Reported measurements

Measurements on CaZrTi2O7 (zirconolite) yield a unit cell of c = 11.394 Å.